Researchers measured Ni52.4Fe23.2Ga24.4 (as-grown) and found that its Curie temperature is 51 °C. Researchers measured Fe (Im-3m, bcc) and found that its Curie temperature is 765 °C. Researchers measured Sr2FeMoO6 (perovskite) and found that its Curie temperature is 146 °C. Researchers measured NiFe2O4 (spinel) and found that its Curie temperature is 590 °C. When Fe72Co8B15Si5 (amorphous) is measured, the Curie temperature is 470 °C. When Fe0.93Al0.07 (3.5 wt% Al) is measured, the Curie temperature is 750 °C. Researchers measured Fe0.75Pt0.25 (cubic) and found that its Curie temperature is 80 °C. Researchers measured LiFe5O8 and found that its Curie temperature is 620 °C. Researchers measured Ni0.933Co0.045Cr0.022 and found that its Curie temperature is 410 °C. When Fe4N (Pm-3m, γ') is measured, the Curie temperature is 480 °C. When (NiO)0.390(ZnO)0.094(Fe2O3)0.516 (ceramic, spinel) is measured, the Curie temperature is 460 °C. Researchers measured Fe3O4 (spinel) and found that its Curie temperature is 588 °C.